Laboratory data

Measurements on Si (double acceptor, optical threshold, for Zn, 80 K) yield a defect level above the valence band of 0.58 eV.